Values from experiment

As10Ge30S60 (amorphous, film, at 632.8 nm, before light exposure, film under 100 nm thick) | measured | refractive index 2.32
Al2O3 (at 330000 nm, sapphire, in the basal plane) | measured | refractive index 3.07
Na0.227Ca0.763K0.01Al1.763Si2.237O8 (at 589 nm, bytownite, natural, middle principal value) | measured | refractive index 1.5701
Ba2NaNb5O15 (at 1064.2 nm, along b) | measured | refractive index 2.2567
Sb2O3 (film) | measured | refractive index 2.05
NH4Sm(SeO4)2 (at 589 nm, greatest principal value) | measured | refractive index 1.704
(PbMg0.3333Nb0.6667O3)0.65(PbTiO3)0.35 (at 633 nm, along c, 294 K) | measured | refractive index 2.591
LiF (at 632 nm, 298 K) | measured | refractive index 1.4
Sr0.75Ba0.25Nb2O6 (at 515 nm) | measured | refractive index 2.35
KH2PO4 (at 500 nm, along c) | measured | refractive index 1.47
Al (film, at 550 nm, indicative, varies with preparation) | measured | refractive index 0.834
Ge (near infrared transmission peak) | measured | refractive index 4
TiO2 (film, at 500 nm, DC magnetron sputtered) | measured | refractive index 2.5
NaAlCO3(OH)2 (at 589 nm, greatest principal value) | measured | refractive index 1.589
K (at 589 nm) | measured | refractive index 0.058
SiO2 (at 589 nm, low tridymite, least principal value) | measured | refractive index 1.469
PbSe (at 3000 nm, 298 K) | measured | refractive index 4.59
Fe3(AsO4)2(H2O)8 (at 589 nm, symplesite, greatest principal value) | measured | refractive index 1.702
KLi3Sn2Si12O30 (at 589 nm, brannockite, in the basal plane) | measured | refractive index 1.567
BaSnO3 (Pm-3m, at 1800 nm, cubic perovskite) | measured | refractive index 1.92
LiNbO3 (at 587.6 nm) | measured | refractive index 2.303
Y3Al5O12 (at 1030 nm, doped with 6.5 at.% Yb, 298 K) | measured | refractive index 1.82
Fe3(AsO4)2(H2O)8 (at 589 nm, parasymplesite, greatest principal value) | measured | refractive index 1.705
KCN (P213, at 589 nm, cubic) | measured | refractive index 1.41
Na2Ca(SO4)2(H2O)1.5 (P21/m, at 589 nm, antofagastaite, middle principal value) | measured | refractive index 1.508
Cr (at 1000 nm, 298 K) | measured | refractive index 3.4385
K3Fe(CN)6 (P21/c, at 589 nm, monoclinic, middle principal value) | measured | refractive index 1.569
Co (at 476.8 nm, in the basal plane) | measured | refractive index 1.86
PbCrO4 (at 671 nm, crocoite, middle principal value) | measured | refractive index 2.36
In2O3 | measured | refractive index 2.1
MnF2 (at 6000 nm) | measured | refractive index 1.4
LaF3 (film, at 193 nm) | measured | refractive index 1.71